Ni3Fe | experimental | Curie temperature 620 °C
Ba2Co2Fe12O22 (Y-type hexagonal ferrite) | experimental | Curie temperature 320 °C
Fe0.64Zr0.36 (Fd-3m, MgCu2 type, Zr-rich limit of homogeneity range) | experimental | Curie temperature 310 °C
Sm2Fe17N3 (approximate value) | experimental | Curie temperature 470 °C
Cu0.226Ni0.774 (polycrystal, fcc, annealed and slowly cooled) | experimental | Curie temperature 117 °C
MnSb (P63/mmc, hexagonal, NiAs type) | experimental | Curie temperature 314 °C
Ni0.9433Si0.0567 (solid solution) | experimental | Curie temperature 160 °C
Mg1.1Fe1.8Ti0.1O4 (Fd-3m, polycrystal, spinel, quenched from 900 C) | experimental | Curie temperature 242 °C
MnBi (quenched high-temperature phase, disordered NiAs type) | experimental | Curie temperature 180 °C
Pr0.3Tb0.7Fe1.7Mn0.2 (Fd-3m, polycrystal, MgCu2 type Laves, melt-spun ribbon, annealed at 500 C) | experimental | Curie temperature 357 °C
Co49Fe49V2 | experimental | Curie temperature 980 °C
Ni0.9976Fe0.0024 (polycrystal) | experimental | Curie temperature 355 °C
Ni3Mn (Pm-3m, Cu3Au type, ordered, annealed, approximate) | experimental | Curie temperature 450 °C
MnAs (ferromagnetic to reported antiferromagnetic state) | experimental | Curie temperature 45 °C
Fe0.938Si0.062 (3.2 wt% Si) | experimental | Curie temperature 745 °C
Mg1.3Fe1.4Ti0.3O4 (Fd-3m, polycrystal, spinel, quenched from 900 C) | experimental | Curie temperature 94 °C
MnBi (ferromagnetic-paramagnetic transition) | experimental | Curie temperature 355 °C
Ni3Mn | experimental | Curie temperature 460 °C
Fe47.5Pt52.5 (film) | experimental | Curie temperature 384 °C
Cu0.4Zn0.6Fe2O4 (ceramic, spinel) | experimental | Curie temperature 90 °C
Sm0.8Zr0.2Fe10Si2 (I4/mmm, ThMn12 type, nominal composition) | experimental | Curie temperature 314 °C
Fe0.252Pd0.748 (approximate value) | experimental | Curie temperature 250 °C
Co0.523Fe0.373Cr0.104 (γ (fcc)) | experimental | Curie temperature 175 °C
Sr2FeReO6 (perovskite) | experimental | Curie temperature 128 °C